Q: What formation enthalpy has been measured for NbO (298 K)?
A: -419.7 kJ/mol.

Task: give the experimental result for SnS (298 K).
Answer: formation enthalpy -100 kJ/mol

Task: give the experimental result for NiOOH(H2O) (β, 298 K).
Answer: formation enthalpy -676 kJ/mol

Q: What formation enthalpy has been measured for KIO3 (298 K)?
A: -508 kJ/mol.

Task: give the experimental result for KMgCl3(H2O)6 (orthorhombic).
Answer: formation enthalpy -2945 kJ/mol

Task: give the experimental result for NdBr3.
Answer: formation enthalpy -873 kJ/mol

Task: give the experimental result for TlCl (cubic, 298 K).
Answer: formation enthalpy -204 kJ/mol

Q: What formation enthalpy has been measured for NH2OH(HCl) (solid)?
A: -317.6 kJ/mol.

Q: What formation enthalpy has been measured for CsReO4 (298 K)?
A: -1076 kJ/mol.

Q: What formation enthalpy has been measured for AgI (iodargyrite, 298 K)?
A: -61.8 kJ/mol.

Q: What formation enthalpy has been measured for CdSO4(H2O) (298 K)?
A: -1240 kJ/mol.

Task: give the experimental result for Ga2Te3 (298 K).
Answer: formation enthalpy -193 kJ/mol

Q: What formation enthalpy has been measured for UF4(H2O)2.5 (orthorhombic, 298.15 K)?
A: -2671.5 kJ/mol.

Task: give the experimental result for FeBr2 (CdI2 type).
Answer: formation enthalpy -251.1 kJ/mol

Task: give the experimental result for Be3(AsO4)2 (298.15 K).
Answer: formation enthalpy -2738.1 kJ/mol

Task: give the experimental result for Bi(NO3)3(H2O)5 (triclinic).
Answer: formation enthalpy -2005 kJ/mol